[measured] Pd (Fm-3m, fcc, annealed): Vickers hardness = 50 kgf/mm²